Values from experiment

TiC (ceramic, sintered, 98% TiC, 3-10% porosity, 293 K) | lab-measured | resistivity 100 μΩ cm